Measured properties

Al2O3 (α, uncoated slurry-spun continuous fiber) | experimental | Young's modulus 390 GPa